Measured properties

Measurements on PbMoO4 (at 633 nm, scheelite, along c) yield a refractive index of 2.262.
By experiment, one obtains for PbCO3 (at 589 nm, cerussite, greatest principal value) a refractive index of 2.08.
Measurements on K (Im-3m, at 313 nm, bcc) yield a refractive index of 0.392.
By experiment, one obtains for LiNb0.19Ta0.81O3 (at 850 nm, along c, 293 K) a refractive index of 2.1606.
By experiment, one obtains for PbNb4O11 (at 1064.2 nm, greatest principal value) a refractive index of 2.3254.
Measurements on SrTiO3 (at 404.7 nm) yield a refractive index of 2.649.
Measurements on (UO3)6(SO3)(H2O)10 (at 589 nm, β-uranopilite, greatest principal value) yield a refractive index of 1.76.
Measurements on Mg (film, at 620 nm, cathodically sputtered) yield a refractive index of 0.51.